Laboratory data

When FeGe (P213, B20) is measured, the unit cell is a = 4.7 Å. Researchers measured LiCl (Fm-3m, rock-salt, salt in PDMS foam, dry N2, after 30 min hold, 353 K) and found that its unit cell is a = 5.161 Å.